Values from experiment

By experiment, one obtains for NbSe3 (intermediate of three chain types, for Se-Se) a bond length of 2.48 Å.

By experiment, one obtains for Cs2ZnCl4 (longest of four bonds in distorted tetrahedron, for Zn-Cl) a bond length of 2.259 Å.

By experiment, one obtains for SiO2 (P42/mnm, stishovite (rutile type), equatorial bond, at 1 atm, for Si-O) a bond length of 1.7559 Å.

Measurements on K2PtF6 (for Pt-F) yield a bond length of 1.921 Å.

By experiment, one obtains for MoS3 (amorphous, short distance of dimerized metal chain, for Mo-Mo) a bond length of 2.8 Å.

Measurements on Gd2SiO5 (P21/c, monoclinic, P21/c, average over 9-coordinate Gd2 site, for Gd-O) yield a bond length of 2.49 Å.

Measurements on Co2SiO4 (Pnma, olivine, mean over the tetrahedron, for Si-O) yield a bond length of 1.636 Å.

By experiment, one obtains for (XeF)(Sb2F11) (shorter of two unequal bonds, for Xe-F) a bond length of 1.84 Å.

Measurements on Ga2O3 (R-3c, corundum, mean M-O distance, six-coordinate metal, for Ga-O) yield a bond length of 2 Å.

Measurements on Ca0.936Mg0.064CO3 (R-3c, calcite, biogenic magnesian calcite, for C-O) yield a bond length of 1.279 Å.

By experiment, one obtains for CuSe (P63/mmc, α, klockmannite, in ordered Cu2Se2 sheets, for Cu-Se) a bond length of 2.39 Å.

Measurements on BaBiO3 (C2/m, type 2 polymorph, monoclinic I2/m, Bi2 site, average of 6 bonds, for Bi-O, 298 K) yield a bond length of 2.187 Å.

Measurements on CsTeF5 (Pnma, basal F, for Te-F) yield a bond length of 1.93 Å.

Measurements on FeOF (for Fe-O) yield a bond length of 2 Å.

By experiment, one obtains for (NH4)2SO4 (Pna21, ferroelectric, N(1)-H(3), low temperature, for N-H) a bond length of 1.04 Å.

By experiment, one obtains for Ni2SiO4 (Pnma, olivine, mean of M(1) octahedron, for Ni-O) a bond length of 2.076 Å.